Values from experiment

Task: give the experimental result for NaNO3 (R-3c, calcite type, 293 K).
Answer: density 2.266 g/cm³

Q: What density has been measured for Mg2SiO4 (Fd-3m, γ (ringwoodite), 298 K)?
A: 3.563 g/cm³.

Q: What density has been measured for Pt0.686Pd0.314?
A: 18.6 g/cm³.

Q: What density has been measured for Pt0.936Rh0.064 (polycrystal, annealed, composition converted from wt%)?
A: 20.9 g/cm³.

Q: What density has been measured for Ag2HgS2 (P21/c, imiterite)?
A: 7.85 g/cm³.

Task: give the experimental result for Mn9(OH)9(H2O)2(AsO3)(AsO4)2 (Pnma, synadelphite).
Answer: density 3.57 g/cm³

Task: give the experimental result for Pr (hexagonal, 298 K).
Answer: density 6.782 g/cm³

Task: give the experimental result for Cs (263 K).
Answer: density 1.91 g/cm³